Values from experiment

Experiments find that Cu1.87Ba6Zn1.06Sn4S16 has a band gap of 2.5 eV.
Experiments find that InAs (extrapolated to 0 K, Varshni fit, 0 K) has a band gap of 0.41 eV.
Experiments find that VO2 (300 K) has a band gap of 0.7 eV.
Experiments find that In2Se3 (γ) has a band gap of 1.81 eV.